Measured properties

## Zr (β, bcc, low-temperature term of two-exponential fit, for Zr)
Measured results
diffusion prefactor D0: 8.5e-05 cm²/s

## Si (above 1000 C, for Ge)
Measured results
diffusion prefactor D0: 2500 cm²/s

## Zn (hexagonal, for Zn, along c, 513 to 691 K)
Measured results
diffusion prefactor D0: 0.13 cm²/s

## Si (doubly-negative-vacancy component, scales with (n/ni)^2, for P)
Measured results
diffusion prefactor D0: 44.2 cm²/s

## Nb (for C, 403 to 553 K)
Measured results
diffusion prefactor D0: 0.004 cm²/s

## SiO2 (amorphous, film, thin gate oxide, from heavily B-doped polysilicon, for B)
Measured results
diffusion prefactor D0: 0.18 cm²/s

## Ag0.982Cu0.018 (tracer diffusion in homogeneous alloy; percentages taken as atomic, for Ag, 973 to 1123 K)
Measured results
diffusion prefactor D0: 0.66 cm²/s

## Ag (for Ag, 913 to 1228 K)
Measured results
diffusion prefactor D0: 0.67 cm²/s